Laboratory data

Cr (whiskers, along their axis) was studied experimentally, and its Young's modulus equals 240 GPa.
Si3N4 (ceramic, bearing-ball grade) was studied experimentally, and its Young's modulus equals 315 GPa.